Laboratory data

[measured] Al0.24Ga0.76As (film, from diffusion depth squared over time, ZnO-SiO2 film source, for Zn): activation energy of diffusion = 2.2 eV